- CdS (polycrystal, chemical vapour deposited): Knoop hardness (measured) 120 kgf/mm²
- Mo2C (P63/mmc, hexagonal close-packed L'3, 100 g load): Knoop hardness (measured) 1540 kgf/mm²
- GeSe4 (amorphous): Knoop hardness (measured) 147.3 kgf/mm²
- Al2O3 (ceramic, nominally 99.5% pure, 1 kg load): Knoop hardness (measured) 1400 kgf/mm²
- Al2O3 (R-3c, sapphire, 1000 g load, 293 K): Knoop hardness (measured) 1370 kgf/mm²
- Co (polycrystal, 100 g load, as-received rod, finely twinned): Knoop hardness (measured) 279 kgf/mm²
- UO2 (523 K): Knoop hardness (measured) 200 kgf/mm²
- ZnS (polycrystal, 50 g load): Knoop hardness (measured) 250 kgf/mm²
- TiB2 (P6/mmm, ceramic, HK0.1, >95% dense, 473 K): Knoop hardness (measured) 2400 kgf/mm²
- SiB6: Knoop hardness (measured) 1910 kgf/mm²
- DyB66 (polycrystal, 100 g load): Knoop hardness (measured) 2540 kgf/mm²
- C (Fd-3m, film, diamond, CVD polycrystalline, 100 g load): Knoop hardness (measured) 7000 kgf/mm²
- SiC (black SiC abrasive grain): Knoop hardness (measured) 2679 kgf/mm²
- TiC: Knoop hardness (measured) 3200 kgf/mm²
- CaCO3 (R-3c, calcite, 50 g load): Knoop hardness (measured) 135 kgf/mm²
- B ((101) face, β-rhombohedral, 100 g load, average over azimuths): Knoop hardness (measured) 2314 kgf/mm²
- Cr3C2: Knoop hardness (measured) 1800 kgf/mm²
- TlBr0.42I0.58 (KRS-5, nominal composition, 298 K): Knoop hardness (measured) 40.2 kgf/mm²
- Al2O3 (R-3c, sapphire, 1000 g load, random direction): Knoop hardness (measured) 1370 kgf/mm²
- Al2O3 (500 g load): Knoop hardness (measured) 2000 kgf/mm²
- SiC (P63mc, (1010) face, 6H, 100 g load, indenter perpendicular to c-axis): Knoop hardness (measured) 2700 kgf/mm²
- CdS: Knoop hardness (measured) 62 kgf/mm²
- Fe3C (cementite): Knoop hardness (measured) 1720 kgf/mm²
- WSi2 (120 g load): Knoop hardness (measured) 1430 kgf/mm²